| compound | density [g/cm³], lab-measured |
|---|---|
| SiC (ceramic, sintered, mixed 4H/6H, powder with 0.6 wt% O) | 3.21 |
| AgCN | 3.9 |
| B4C (commercial boron carbide, 0.14% Fe) | 2.52 |
| FeS2 (Pa-3, pyrite, 298 K) | 5.016 |
| Na3AlF6 (cryolite, natural mineral, specific gravity) | 3 |
| ZrO2 (tetragonal, theoretical density) | 6.1 |
| Cu (from specific gravity) | 8.82 |
| Li2NH | 1.48 |
| UPb3 (Pm-3m, powder, L12, X-ray density) | 12.93 |
| ThC (Fm-3m, B1) | 10.646 |
| K2ZrF6 (monoclinic, 293 K) | 3.48 |
| Au0.748Pt0.252 | 19.9 |
| NH4NO2 (solid, 288 K) | 1.7 |
| KMnO4 (Pnma, orthorhombic, H0_2) | 2.703 |
| MgSiP2 (chalcopyrite) | 2.296 |
| (NH4)2S2O8 (monoclinic) | 1.98 |
| Mn3Al2(SiO4)3 (spessartite, natural gem, from specific gravity) | 4.15 |
| (NH4)8Th(SO4)6(H2O)2 | 2.267 |
| K2Cr2O7 (298 K) | 2.676 |
| UB12 (cubic, theoretical (X-ray) density) | 5.85 |
| Co3Se4 (Fd-3m, bornhardtite, calculated from X-ray cell) | 6.166 |
| MgFe4(SO4)6(OH)2(H2O)20 (P-1, magnesiocopiapite) | 2.05 |
| Y3Al5O12 (Ia-3d, garnet, Nd-doped laser crystal) | 4.55 |
| LaCl3 (hexagonal, 298 K) | 3.863 |